The band gap is 1.55 eV for Cu2PbGeS4 and 0.43 eV for Ag8GeTe6.